| Crystal | $E_g$ (eV) |
|---|---|
| PuAl₂ | 0 |
| Al₁₀V | 0 |